HoNiSi2 (Cmcm, CeNiSi2 type, for Ho) by measurement -> effective paramagnetic moment 10.6 μB
MoBr4 (for Mo, 90 K) by measurement -> effective paramagnetic moment 1.02 μB
Nb2O5 (for Nb, 1.5 to 150 K) by measurement -> effective paramagnetic moment 0.237 μB
CrSb2 (for Cr, 300 to 800 K) by measurement -> effective paramagnetic moment 3.1 μB
Co(N2H4)2Cl2 (for Co) by measurement -> effective paramagnetic moment 4.93 μB
Co(NH3)6Cl2 (for Co) by measurement -> effective paramagnetic moment 4.96 μB
K3CuF6 (approximate, for Cu) by measurement -> effective paramagnetic moment 2.8 μB
RhF5 (for Rh, 293 K) by measurement -> effective paramagnetic moment 2.93 μB
Cs2CoCl4 (for Co, along principal magnetic axis 1, 296.8 K) by measurement -> effective paramagnetic moment 4.51 μB
GdFe4P12 (Im-3, filled skutterudite, for Gd) by measurement -> effective paramagnetic moment 7.9 μB
RuSr2GdCu2O8 (Ru-1212, Ru contribution, paramagnetic state above magnetic ordering, for Ru) by measurement -> effective paramagnetic moment 3.2 μB
Nd12B11O31F7 (polycrystal, for Nd, 75 to 300 K) by measurement -> effective paramagnetic moment 3.62 μB
Sm2O3 (from susceptibility at T, not Curie-Weiss fit, for Sm, 400 K) by measurement -> effective paramagnetic moment 1.75 μB
MgFe(SO4)2(OH)(H2O)7 (botryogen, single-temperature value near room temperature, lowered by antiferromagnetic coupling, for Fe) by measurement -> effective paramagnetic moment 3.97 μB
La2Ni0.8Li0.2O4 (fit includes constant chi0 term, for Ni) by measurement -> effective paramagnetic moment 1.24 μB
KRuF6 (BaGeF6 type, for Ru) by measurement -> effective paramagnetic moment 3.48 μB